| formula | ordered moment [μB], experimental |
|---|---|
| UPt3 (possibly not intrinsic, for U, along b) | 0.02 |
| V2O3 (antiferromagnetic low-temperature phase, moment tilted 71 deg from hexagonal c-axis, for V) | 1.2 |
| La0.6Sr0.4FeO2.962 (powder, quenched from 900 C, for Fe, 10 K) | 2.64 |
| La0.95Ba0.05MnO3 (ferromagnetic component of canted structure, Pnma setting, for Mn, along b, 4.2 K) | 1 |
| Tm (low temperature, 4-3 layer antiphase structure, for Tm, along c) | 7 |
| UNi2Al3 (incommensurate spin-density-wave order, for U) | 0.24 |
| YBa2Cu3O6.15 (very low temperature, for Cu) | 0.48 |
| HoAl (orthorhombic, for Ho) | 8.8 |
| Pr2Fe14B (4c site, for Fe, 77 K) | 1.7 |
| LaTiO3 (Pnma, orthorhombic, for Ti, 10 K) | 0.45 |
| FeAs (MnP type, helical magnetic structure, for Fe) | 0.5 |
| URu2Si2 (averaged over sample volume, inhomogeneous order, for U) | 0.03 |
| UOSe (P4/nmm, for U, 4.2 K) | 2.2 |
| Cr2O3 (for Cr) | 2.8 |
| YBaMn2O5.5 (square pyramidal Mn3+ site, for Mn, along a) | 3.5 |
| Nd (hexagonal, for Nd, 4.2 K) | 2 |